Q: What superconducting temperature has been measured for Mo3Sb7 (Im-3m, Ir3Ge7 type)?
A: 2.2 K.

Q: What superconducting temperature has been measured for C8.8K (Grafoil-based intercalation compound, midpoint of transition)?
A: 0.12 K.

Q: What superconducting temperature has been measured for Cd (transition midpoint, zero field, EPT-76 scale)?
A: 0.519 K.

Q: What superconducting temperature has been measured for Y0.1429Sm0.1429Eu0.1429Dy0.1429Ho0.1429Yb0.1429Lu0.1429Ba2Cu3O7 (polycrystal, oxygen content 7-δ, nominal composition)?
A: 91.4 K.